Cs6Sn2Se4(PSe5)2 possesses a band gap of 2.09 eV.

CsBi4Te6 is characterized by a band gap of 0.1 eV.